Laboratory data

By experiment, one obtains for Ca1.1Mg0.5Fe0.3Mn0.1(CO3)2 (ankerite, against metallic Fe; octahedral Fe2+, for Fe, 298 K) an isomer shift of 1.25 mm/s.

By experiment, one obtains for SnI2 (relative to SnO2, for Sn) an isomer shift of 4.02 mm/s.